Measured properties

Measurements on Li4UO5 (I4/m) yield a unit cell of a = 6.736 Å, c = 4.457 Å.

Measurements on Ca(B(OH)4)2 (frolovite) yield a unit cell of a = 7.774 Å, b = 5.68 Å, c = 8.136 Å.